Reported measurements

According to lab measurements, AuIn2 (mean over fixed-point devices) has a superconducting temperature of 0.204 K.